- ErNi2B2C: superconducting temperature (measured) 10.5 K
- U (γ (bcc)): superconducting temperature (measured) 1.8 K